Measured properties

Te (at 640 nm, tellurium, R1 of bireflectance pair, polished section) was studied experimentally, and its reflectance equals 54 %.
As measured, Pb9As4S15 (R3m, at 640 nm, gratonite, R1, polished section) is found to have a reflectance of 34 %.
As measured, Pb4(CO3)Cl6(H2O) (at 470 nm, barstowite, polished section, lower of two anisotropic values) is found to have a reflectance of 14 %.
As measured, Al (film, at 400 nm, evaporated in ultrahigh vacuum, unoxidized, composite data, 298 K) is found to have a reflectance of 92 %.
Al2O3 (at 590 nm) was studied experimentally, and its reflectance equals 7.6 %.
As measured, Cu6As (P63/mmc, at 640 nm, algodonite) is found to have a reflectance of 67 %.
Co0.5Fe0.5AsS (at 546 nm, glaucodot, R2 orientation, in air) was studied experimentally, and its reflectance equals 51 %.
As measured, Ir (at 700 nm) is found to have a reflectance of 84 %.
As measured, Zn (at 1060 nm) is found to have a reflectance of 79 %.
As measured, SiO2 (quartz) is found to have a reflectance of 4.5 %.
As measured, InSb (at 413.3 nm, derived from measured optical constants) is found to have a reflectance of 42 %.
As measured, Ni (at 589 nm, derived from optical constants, 298 K) is found to have a reflectance of 62 %.